Reported measurements

composition, source, unit cell
"BaIr4Sb10Sn2 (Im-3, powder, filled skutterudite)", measured, a = 9.284 Å
"Cr (Im-3m, bcc)", measured, a = 2.895 Å
"HgS (P3121, cinnabar)", measured, "a = 4.149 Å, c = 9.495 Å"
"PbBi2Te2S2 (aleksite, trigonal)", measured, a = 4.242 Å
Na4(AlSiO4)3Cl (sodalite), measured, a = 8.89 Å
"V2MgO4 (Fd-3m, spinel)", measured, a = 8.42 Å
SnS (B29), measured, "a = 3.99 Å, b = 4.34 Å, c = 11.2 Å"
Al(NO3)3(H2O)9 (monoclinic), measured, b = 9.607 Å
"Co(OH)1.5Br0.33Cl0.17 (P-3m1, CdI2 type (C6))", measured, "a = 3.28 Å, c = 5.6 Å"
"MnAl (τ, disordered fcc, near-stoichiometric composition, disordered)", measured, a = 3.8 Å
"Pb3As4S9 (baumhauerite, triclinic)", measured, "a = 22.86 Å, b = 8.362 Å, c = 7.892 Å"
"Cu2O(SO4) (dolerophanite, 298 K)", measured, "a = 9.355 Å, b = 6.312 Å, c = 7.628 Å"
Zr(HPO4)0.85(HPO3)1.15(H2O)0.5 (powder), measured, "a = 9.33 Å, b = 5.39 Å, c = 14.35 Å"
Ag7SiS5I (cubic), measured, a = 10.644 Å
"Al2.35Si0.64O4.82 (powder, mullite, phase within coal bottom ash)", measured, "a = 7.563 Å, b = 7.706 Å, c = 2.89 Å"
"UO3 (I41/amd, γ)", measured, "a = 6.901 Å, c = 19.975 Å"